Laboratory data

In the laboratory, AlN (commercial packaging insulator) shows a linear thermal expansion coefficient of 4.7 10⁻⁶/K. According to lab measurements, Pb (600 K) has a linear thermal expansion coefficient of 34.4 10⁻⁶/K. According to lab measurements, AlAs has a linear thermal expansion coefficient of 4.2 10⁻⁶/K. In the laboratory, Ni (99.94% pure, mean over range, 473 to 573 K) shows a linear thermal expansion coefficient of 15.4 10⁻⁶/K.